Values from experiment

composition & method & saturation magnetisation [T] \\
\hline
Fe (commercial ingot iron) & experiment & 2.2 \\
Ni (Fm-3m, film, fcc, oblique-incidence evaporated, typical value) & experiment & 0.5 \\
Eu1.45Ca1.1Y0.45Fe3.9Si0.6Ge0.5O12 (film, garnet) & experiment & 0.022 \\
Fe72Cr8P13C7 (amorphous, approximate value) & experiment & 0.9 \\
EuFeO3 (orthoferrite (perovskite), weak net moment of canted antiferromagnet, 298 K) & experiment & 0.0083 \\
Fe3Al (293 K) & experiment & 1.1 \\
SmFe11Ti (I4/mmm, ThMn12 type, 298 K) & experiment & 1.1 \\
MnPt3 (Pm-3m, Cu3Au (L1_2) type, 293 K) & experiment & 0.4 \\
ZnFe2O4 (Fd-3m, film, cubic spinel, as-sputtered in 27 mTorr O2, nanocrystalline, cation-disordered, 298 K) & experiment & 0.29 \\
FePt (P4/mmm, L1_0, 298 K) & experiment & 1.4 \\
Y2Fe17 (P63/mmc, Th2Ni17 type) & experiment & 0.6 \\
Co & experiment & 1.8 \\